[measured] Ga0.5In0.5P (film, approximate, CuPt-type ordered alloy, split-off edge minus gap, 298 K): spin-orbit splitting of the valence band = 100 meV